Experimental results

By experiment, one obtains for P (Hittorf's phosphorus, monoclinic, mean of bond lengths, for P-P) a bond length of 2.2 Å.

Measurements on BiRe2O6 (C2/c, within Re2O10 dimer, for Re-Re) yield a bond length of 2.5 Å.

By experiment, one obtains for NbB2 (P6/mmm, AlB2 type, for Nb-B) a bond length of 2.4 Å.

Measurements on CoAs3 (Im-3, skutterudite, shorter side of pnicogen rectangle, for As-As) yield a bond length of 2.5 Å.

Measurements on KMgF3 (Pm-3m, cubic, for Mg-F) yield a bond length of 2 Å.

By experiment, one obtains for Sr2MnGaO5.5 (equatorial Mn-O, for Mn-O) a bond length of 1.9 Å.

By experiment, one obtains for Ni66Y33 (amorphous, longer of two subshells, for Ni-Ni) a bond length of 2.5 Å.

Measurements on ICl2SbCl6 (within ICl2 cation, longer of two bonds, for I-Cl) yield a bond length of 2.3 Å.

Measurements on Os (to 6 neighbours in same close-packed layer, for Os-Os, 298 K) yield a bond length of 2.7 Å.

By experiment, one obtains for MgSiO3 (clinopyroxene, mean over M2 octahedral site, for Mg-O) a bond length of 2.1 Å.

Measurements on MnO2 (P42/mnm, pyrolusite (rutile type), for Mn-O) yield a bond length of 1.9 Å.

By experiment, one obtains for Co5Ge2.2Nd6 (P-6m2, for Nd-Co) a bond length of 2.9 Å.

By experiment, one obtains for Al2O3 (R-3c, corundum (ruby), shorter of two distances, Cr-doped, for Al-O) a bond length of 1.9 Å.

Measurements on PdPS (Pbcn, PdPS type, orthorhombic, for Pd-P) yield a bond length of 2.3 Å.

By experiment, one obtains for TbP (Fm-3m, NaCl type (B1), for Tb-P) a bond length of 2.8 Å.

Measurements on Cu20Sn6 (P63, ζ-bronze, average over nearest neighbours, for Cu-Sn) yield a bond length of 2.8 Å.

Measurements on SO3 (chain polymorph, unshared (terminal) oxygen, for S-O) yield a bond length of 1.4 Å.

Measurements on CrF2 (rutile type, four of the six M-X bonds, for Cr-F) yield a bond length of 2 Å.

Measurements on OsAs2 (Pnnm, marcasite/loellingite type, four of the six cation-anion bonds, for Os-As, 298 K) yield a bond length of 2.5 Å.

Measurements on SnS (Pnma, orthorhombic, shortest of several unequal Sn-S distances, for Sn-S) yield a bond length of 2.6 Å.

By experiment, one obtains for YbTe (Fm-3m, NaCl type, for Yb-Te) a bond length of 3.2 Å.

Measurements on InOOH (Pmn21, shortest In-O distance, for In-O) yield a bond length of 2.1 Å.

Measurements on BaIrO3 (C2/m, 9R, mean over Ir1 octahedron, refined composition BaIrO2.94, for Ir-O) yield a bond length of 2 Å.

Measurements on Mg2Sn (Fm-3m, fluorite type, for Mg-Sn) yield a bond length of 2.9 Å.

By experiment, one obtains for Ni (for Ni-Ni) a bond length of 2.5 Å.

By experiment, one obtains for In(OH)3 (Im-3, skutterudite-type, for In-O) a bond length of 2.2 Å.

Measurements on Cu2FeSnS4 (stannite, for Sn-S) yield a bond length of 2.4 Å.

By experiment, one obtains for Ca1.11Mn0.89(CO3)2 (R-3, kutnahorite, natural, substantially ordered, for C-O) a bond length of 1.3 Å.

Measurements on Lu2SiO5 (C2/c, monoclinic C2/c, mean over 7-coordinate Lu(I) site, for Lu-O) yield a bond length of 2.3 Å.

By experiment, one obtains for LaMo6S8 (rhombohedral, intracluster d2, shorter Mo-Mo bond in Mo6 octahedron, for Mo-Mo) a bond length of 2.7 Å.

Measurements on CdTe (for Cd-Te, 300 K) yield a bond length of 2.8 Å.

By experiment, one obtains for LaOFeAs (for Fe-Fe) a bond length of 2.9 Å.